composition	monoclinic angle β (lab-measured) [°]
Bi3CuS5	115.53
Hg(NO3)2(H2O)	111.82
Ni2P2O7 (δ (IV))	97.46
Pd6PH0.39 (Pd6P type, at 800 kPa gas pressure)	110.43
K3Ga3Ge6.17Sn0.83Se20 (monoclinic)	90.567
Sm2Rh3Ge5 (Lu2Co3Si5 type)	91.5
Nd2SiO5 (RE2[SiO4]O structure type A)	108.3
F (α, below -227.60 C)	102.17
MnP4O11 (monoclinic P21/c polymorph)	109.6
CuSe2Cl (monoclinic)	134.96
Ni48Mn39In9Si4 (polycrystal, 10M monoclinic martensite, ribbon annealed at 1173 K, 298 K)	89.08
HoP5O14 (monoclinic II)	91.3
Fe0.3Cr0.7I2 (CrI2(I) type, monoclinic)	114
Pb2CdWO6 (monoclinic)	91
Ni49.9Mn28.6Ga21.5 (polycrystal, 7M martensite, as-spun fibre, 263 K)	93.6
KSb3O5	126.43
Ca3SiO5 (M3, subcell of the M3 superstructure)	116.31
KHoP4O12 (α)	91.38
Al(H2O)6RuCl6(H2O)4 (monoclinic)	92.69
AmF4 (monoclinic)	126
NH2OH(HCl)	114.14
Mn4Fe2(PO4)4(OH)2(H2O)8 (jahnsite-(MnMnMn))	100.42
PbAl2O4	118.6
ZnP4O11	110.13
LiAl4Si3AlO10(OH)8 (cookeite)	99
ReF4OSbF5	99.37
Cu2SnS3 (polycrystal, monoclinic)	109.52
Ba6Dy2Al4O15 (monoclinic)	91.3
CsAl(H2AsO4)2(HAsO4) (monoclinic)	93.11
V7Al45 (α')	128.92
Nb2Mg(P2O7)3	90.51
Na2Sr2Al2PO4F9 (bøggildite)	107.35